Researchers measured ZnO (P63mc, wurtzite) and found that its piezoelectric coefficient e31 is -0.51 C/m².
When LiNbO3 (R3c) is measured, the piezoelectric coefficient e31 is 0.23 C/m².
Researchers measured KNbO3 (orthorhombic perovskite, polar axis c, 295 K) and found that its piezoelectric coefficient e31 is 2.46 C/m².
When ZnO (hexagonal 6mm) is measured, the piezoelectric coefficient e31 is -0.61 C/m².
When Ba0.917Ca0.083TiO3 (ceramic, poled, 298 K) is measured, the piezoelectric coefficient e31 is -3.14 C/m².
Researchers measured BaTiO3 (ceramic, poled ceramic) and found that its piezoelectric coefficient e31 is -4.35 C/m².
Researchers measured AlN (film, effective thin-film coefficient e31,f) and found that its piezoelectric coefficient e31 is -1.05 C/m².
Researchers measured BaTiO3 (tetragonal perovskite) and found that its piezoelectric coefficient e31 is -2.69 C/m².
When K0.8Na0.2NbO3 (orthorhombic, poled along [001]C, multidomain, 298 K) is measured, the piezoelectric coefficient e31 is -3.4 C/m².